Values from experiment

composition, source, diffusion prefactor D0 [cm²/s]
GaAs (for Zn), measured, 5e-07